The conduction band of Pb₃O₄ lies approximately 2.14 eV above its valence band. PbTb₂Te₄ is known to have a band gap of approximately 0.49 eV.